Laboratory data

As measured, FeSi2 (indirect) is found to have an optical gap of 0.8 eV.
AgAlTe2 (300 K) was studied experimentally, and its optical gap equals 2.3 eV.
As measured, SnO2 (film, tetragonal, direct, thermally annealed, UV-Vis Tauc plot) is found to have an optical gap of 3.5 eV.
As measured, Ge2Sb2Te5 (crystalline phase, approximate value, optical measurements) is found to have an optical gap of 0.5 eV.
MoO3 (commercial sample, approximate, optical absorption edge) was studied experimentally, and its optical gap equals 3.1 eV.
SnO2 (film, 7.3e+20 carriers per cm³, not purposely doped, hydrolysis-deposited, high carrier density) was studied experimentally, and its optical gap equals 4.6 eV.
Ti0.95Co0.05O2 (I41/amd, film, anatase, nominal composition, UV-visible transmission) was studied experimentally, and its optical gap equals 3.2 eV.
As measured, CdTe (film, cubic, as-deposited, electroplated at 55-85 C, UV-Vis absorption) is found to have an optical gap of 1.5 eV.
As measured, Bi12GeO20 (I23, sillenite, approximate, uncertainty 0.5 eV) is found to have an optical gap of 3.2 eV.
As measured, P (monolayer, black phosphorus (phosphorene), photoluminescence peak, on SiO2/Si, photoluminescence) is found to have an optical gap of 1.8 eV.
TiO2 (I41/amd, powder, anatase, before UV irradiation, diffuse reflectance) was studied experimentally, and its optical gap equals 3.3 eV.
K0.83Fe1.53Se2 (indirect, rough extrapolation, infrared optical conductivity) was studied experimentally, and its optical gap equals 0.03 eV.
As measured, ZnS (film, SILAR film, as deposited, 2.7 nm crystallites) is found to have an optical gap of 3.9 eV.
ZnFe2O4 was studied experimentally, and its optical gap equals 1.9 eV.
SnS2 (vapor transport grown) was studied experimentally, and its optical gap equals 2.3 eV.
As measured, SnO2 (film, 5e+20 carriers per cm³, F-doped, CVD film) is found to have an optical gap of 3.8 eV.